Laboratory data

formula	density (measured) [g/cm³]
YBiTe3 (R-3m, Bi2Te2S type, directly measured density)	6.8
Yb	7